According to lab measurements, NH4H2PO4 (153 K) has a piezoelectric coefficient d36 of -83 pC/N.

According to lab measurements, NH4H2PO4 (373 K) has a piezoelectric coefficient d36 of 43 pC/N.

In the laboratory, KH2PO4 (153 K) shows a piezoelectric coefficient d36 of 111 pC/N.

According to lab measurements, NH4H2PO4 (sign convention uncertain, pressure probably taken as positive, 293 K) has a piezoelectric coefficient d36 of -46 pC/N.